Laboratory data

When Nd (enthalpy of atomisation at 298 K, 298 K) is measured, the cohesive energy is 327 kJ/mol.

When Cu (fcc, sublimation enthalpy) is measured, the cohesive energy is 339 kJ/mol.

When V (bcc, atomization enthalpy at 298 K, 298 K) is measured, the cohesive energy is 514 kJ/mol.

Researchers measured U (enthalpy of atomization at 298 K, 298 K) and found that its cohesive energy is 490 kJ/mol.

When V (atomisation enthalpy at 298 K, 298 K) is measured, the cohesive energy is 514 kJ/mol.

Researchers measured Al (Fm-3m, A1 (fcc), enthalpy of sublimation at 298 K, 298 K) and found that its cohesive energy is 329 kJ/mol.

Researchers measured Sm (atomisation enthalpy at 298 K, 298 K) and found that its cohesive energy is 207 kJ/mol.

When In (sublimation enthalpy at 298.15 K, 298 K) is measured, the cohesive energy is 237 kJ/mol.

Researchers measured Pd (enthalpy of atomisation at 298 K, 298 K) and found that its cohesive energy is 377 kJ/mol.

Researchers measured Th (atomization enthalpy at 298 K, not 0 K, 298 K) and found that its cohesive energy is 602 kJ/mol.

Researchers measured Sn (atomisation enthalpy at 298 K, 298 K) and found that its cohesive energy is 302 kJ/mol.

Researchers measured Sc (heat of sublimation at 298 K, 298 K) and found that its cohesive energy is 378 kJ/mol.

Researchers measured ZnO (standard enthalpy of atomisation at 298 K, 298 K) and found that its cohesive energy is 728 kJ/mol.

Researchers measured H3BO3 (enthalpy of atomisation at 298.15 K, 298 K) and found that its cohesive energy is 3060 kJ/mol.

When Mg (0 K) is measured, the cohesive energy is 145 kJ/mol.

When As (standard atomisation enthalpy at 298 K, 298 K) is measured, the cohesive energy is 302 kJ/mol.